Q: What shear modulus has been measured for CsBr (polycrystal, Hill average computed from single-crystal elastic constants, 293 K)?
A: 8.9 GPa.